Measured properties

[measured] SrFe12O19 (powder, M-type hexaferrite): unit cell = a = 5.87 Å, c = 23.21 Å
[measured] (Cu0.5C0.5)2Ba3Ca4Cu5O15 (P4/mmm): unit cell = a = 3.86 Å, c = 25.07 Å